Reported measurements

## NaCl (extrinsic, low-temperature region, for Na, 643 to 833 K)
Measured results
activation energy of ionic conduction: 74 kJ/mol

## Li3.75Ge0.75V0.25O4 (polycrystal, for Li)
Measured results
activation energy of ionic conduction: 52 kJ/mol

## Ce0.9Ca0.1O1.9 (Fm-3m, fluorite, for O)
Measured results
activation energy of ionic conduction: 88 kJ/mol

## Li10(Si0.5Sn0.5)P2S12 (LGPS type, for Li)
Measured results
activation energy of ionic conduction: 28 kJ/mol